Measurements on Fe3(PO4)2(OH)3(H2O)5 (ferristrunzite, Fe3+ at the Mn position of strunzite structure, component S3, most probable field, for Fe, 4.2 K) yield a hyperfine field of 548 kOe. By experiment, one obtains for EuO (Fm-3m, NaCl type, from fit to specific heat below 0.7 K, for Eu) a hyperfine field of 300 kOe. By experiment, one obtains for Fe (polycrystal, bcc, electrodeposited, for Fe, 298 K) a hyperfine field of 329.2 kOe. Measurements on Fe69SnCr10B20 (amorphous, most probable field of distribution, for Sn, 77 K) yield a hyperfine field of 24 kOe. By experiment, one obtains for Fe (α, ferrite in medium-carbon steel surface, for Fe, 298 K) a hyperfine field of 330 kOe. By experiment, one obtains for FeF3 (for Fe) a hyperfine field of 620 kOe. Measurements on Fe72Pt28 (atomically ordered, for Fe, 4.2 K) yield a hyperfine field of 342 kOe. By experiment, one obtains for Ni2MnIn (Ni site, for Ni, 4.2 K) a hyperfine field of 141 kOe. By experiment, one obtains for SrFe12O19 (12k site, for Fe, 300 K) a hyperfine field of 415 kOe. Measurements on EuSi (for Eu, 4.2 K) yield a hyperfine field of 210 kOe. Measurements on NpFe2 (for Np, 4.2 K) yield a hyperfine field of 1670 kOe. Measurements on GdPd3 (for Gd, 4.2 K) yield a hyperfine field of 145 kOe. By experiment, one obtains for Fe4N (γ', face-centre Fe site II, intensity 1, for Fe, 298 K) a hyperfine field of 219.2 kOe. By experiment, one obtains for FeCl2 (for Fe) a hyperfine field of 3 kOe. By experiment, one obtains for Fe3O4 (orthorhombic, octahedral B site, Fe2+, for Fe, 85 K) a hyperfine field of 470 kOe. By experiment, one obtains for FeGe (C2/m, monoclinic (CoGe type), 2a site, for Fe, 20 K) a hyperfine field of 95.5 kOe. By experiment, one obtains for CrO2 (one of two values found, for Cr) a hyperfine field of 154 kOe. By experiment, one obtains for Co (hcp, at dilute 57Fe probe nuclei in cobalt, rounded value, for Fe) a hyperfine field of 310 kOe. By experiment, one obtains for FeS (powder, troilite, in Zvonkovoe H6 chondrite, for Fe, 295 K) a hyperfine field of 313.1 kOe. Measurements on Co (hcp, domain wall edge, for Co, 4.2 K) yield a hyperfine field of 217.7 kOe. By experiment, one obtains for YbVO3 (for Yb, 30 K) a hyperfine field of 465 kOe. Measurements on K0.5FeF3 (Fe3+ site, for Fe, 20 K) yield a hyperfine field of 590 kOe. By experiment, one obtains for Mn5Ge3 (for Mn, 90 K) a hyperfine field of 192 kOe. By experiment, one obtains for Fe (Ni impurity in Fe host, for Ni, 77 K) a hyperfine field of 235 kOe.